Reported measurements

- CrSBr (interlayer antiferromagnetic ordering of layers): magnetic order (experimental) antiferromagnetic
- K2FeBr5(H2O): magnetic order (experimental) antiferromagnetic
- Sr2FeReO6 (double perovskite, rock-salt ordered B cations): magnetic order (experimental) ferrimagnetic
- PrTiO3 (Pnma, Ti sublattice; Pr sublattice canted): magnetic order (experimental) antiferromagnetic